Experimental results

formula	static permittivity (experimental)
PbSe (rock-salt)	250
Bi24Fe2O39 (film, tetragonal, (201)-preferred orientation, annealed at 450 C, on Pt-coated Si)	113